Experiments find that AgNO3 (I-II phase boundary, 425 K) has a transition pressure of 0.1 GPa.